[measured] VC (298.15 K): heat capacity = 33.35 J/(mol K)
[measured] Si3N4 (ceramic, hot isostatically pressed, 293 K): heat capacity = 98 J/(mol K)
[measured] Zn (300 K): heat capacity = 25.45 J/(mol K)
[measured] Al2TiO5 (298 K): heat capacity = 136.4 J/(mol K)
[measured] KMnO4 (298 K): heat capacity = 117.57 J/(mol K)
[measured] Cu (polycrystal, tough pitch, 99.94% Cu, 0.04% O, 293 K): heat capacity = 24.5 J/(mol K)
[measured] PbS (298 K): heat capacity = 49.5 J/(mol K)
[measured] BeAl2O4 (298.78 K): heat capacity = 106 J/(mol K)
[measured] Ag2O (Pn-3, 298 K): heat capacity = 65.9 J/(mol K)
[measured] PbI2: heat capacity = 82.29 J/(mol K)
[measured] PbS (298 K): heat capacity = 49.48 J/(mol K)
[measured] SrF2 (Fm-3m, fluorite, 298 K): heat capacity = 69.84 J/(mol K)